Laboratory data

[lab-measured] Gd (0 K): saturation magnetisation = 2.63 T
[lab-measured] BaCo2Fe16O27 (W-type hexaferrite, 293 K): saturation magnetisation = 0.427 T
[lab-measured] Ni0.8167Fe0.1387V0.0446: saturation magnetisation = 0.672 T
[lab-measured] Fe0.72Al0.28: saturation magnetisation = 0.8 T
[lab-measured] Fe (saturation flux density, pure annealed iron): saturation magnetisation = 2.16 T
[lab-measured] Fe (0 K): saturation magnetisation = 2.14 T
[lab-measured] Fe0.942Si0.058: saturation magnetisation = 2 T
[lab-measured] Fe2O3 (γ): saturation magnetisation = 0.452 T